Values from experiment

## PbS
Measured results
cohesive energy: 570 kJ/mol

## Tl (P63/mmc, hcp)
Measured results
cohesive energy: 182 kJ/mol

## P (red, enthalpy of atomisation)
Measured results
cohesive energy: 332 kJ/mol

## Cu (sublimation enthalpy at 298.15 K, 298 K)
Measured results
cohesive energy: 339 kJ/mol

## Mg (standard enthalpy of atomisation, not 0 K energy)
Measured results
cohesive energy: 146 kJ/mol

## Al (atomisation enthalpy at 298 K, 298 K)
Measured results
cohesive energy: 314 kJ/mol

## W (standard enthalpy of atomization at 298 K, 298 K)
Measured results
cohesive energy: 854 kJ/mol

## Rh (heat of sublimation at 25 C, 298 K)
Measured results
cohesive energy: 577 kJ/mol

## Al (sublimation enthalpy at 298 K, 298 K)
Measured results
cohesive energy: 330 kJ/mol

## Rb (standard enthalpy of atomization, 298 K)
Measured results
cohesive energy: 81 kJ/mol

## Bi (enthalpy of atomization at 298 K, from standard state, 298 K)
Measured results
cohesive energy: 210 kJ/mol

## Na (sublimation enthalpy at 298 K, 298 K)
Measured results
cohesive energy: 108 kJ/mol

## Mg (sublimation energy at 25 C, 298 K)
Measured results
cohesive energy: 150 kJ/mol

## Rh (sublimation enthalpy)
Measured results
cohesive energy: 558 kJ/mol

## Kr (solid, sublimation enthalpy at or near melting point)
Measured results
cohesive energy: 10 kJ/mol

## Te (atomisation enthalpy at 298 K, 298 K)
Measured results
cohesive energy: 197 kJ/mol

## V (standard atomisation enthalpy at 298 K, 298 K)
Measured results
cohesive energy: 514 kJ/mol

## Fe
Measured results
cohesive energy: 395 kJ/mol

## Mo (enthalpy of atomization at 25 C, 298 K)
Measured results
cohesive energy: 653 kJ/mol

## W (enthalpy of atomization at 298.15 K, 298.15 K)
Measured results
cohesive energy: 849 kJ/mol

## Pd (Fm-3m, A1 (fcc), enthalpy of sublimation at 298 K, 298 K)
Measured results
cohesive energy: 377 kJ/mol

## Au (sublimation energy at 25 C, 298 K)
Measured results
cohesive energy: 344 kJ/mol

## As (atomization enthalpy of standard state, 298 K)
Measured results
cohesive energy: 302 kJ/mol

## Cu (standard atomisation enthalpy at 298 K, 298 K)
Measured results
cohesive energy: 338 kJ/mol

## Na (enthalpy of atomization at 298 K, from standard state, 298 K)
Measured results
cohesive energy: 108 kJ/mol

## Os (enthalpy of atomisation at 298 K, 298 K)
Measured results
cohesive energy: 791 kJ/mol

## Sb (enthalpy of atomization at room temperature, 298 K)
Measured results
cohesive energy: 262 kJ/mol

## Cu (sublimation energy at 298 K, 298 K)
Measured results
cohesive energy: 339 kJ/mol

## Nb (enthalpy of atomization at 25 C, 298 K)
Measured results
cohesive energy: 770 kJ/mol

## C (graphite, enthalpy of atomisation at 298 K, 298.15 K)
Measured results
cohesive energy: 717 kJ/mol

## Ta (standard enthalpy of atomisation)
Measured results
cohesive energy: 782 kJ/mol

## La (atomisation enthalpy at 298 K, 298 K)
Measured results
cohesive energy: 431 kJ/mol